Measured properties

By experiment, one obtains for BaAl2Se4 (P4/nnc, directly measured density) a density of 4.18 g/cm³.